The band gap in Hg2Ta2O7 amounts to around 1.8 eV.

HgI2 (tetragonal) is characterized by a band gap of about 2.13 eV.